Values from experiment

compound	transverse speed of sound (experimental) [km/s]
Si (polarised along [001], along [110], 298 K)	5.8442